Measured properties

In the laboratory, LiNbO3 (at 3390 nm, r13, clamped) shows a Pockels coefficient of 6.5 pm/V.

In the laboratory, Ba2NaNb5O15 (at 633 nm, effective rc = r33-(n1/n3)^3 r13, unclamped) shows a Pockels coefficient of 34 pm/V.